Al2O3 (corundum, along a, 298 K) was studied experimentally, and its thermal conductivity equals 32.3 W/(m K).
As measured, Yb (300 K) is found to have a thermal conductivity of 36 W/(m K).
As measured, SnSe (Pnma, undoped, along b, 298 K) is found to have a thermal conductivity of 2.3 W/(m K).
As measured, Pt (hard platinum, 291 K) is found to have a thermal conductivity of 69.5 W/(m K).
Sr (298 K) was studied experimentally, and its thermal conductivity equals 35.6 W/(m K).
As measured, KBr (polycrystal, pressed at 8000 atm, 273 K) is found to have a thermal conductivity of 3.8 W/(m K).
As measured, Tb (in the basal plane, 80 K) is found to have a thermal conductivity of 14 W/(m K).
As measured, SiC (α) is found to have a thermal conductivity of 110 W/(m K).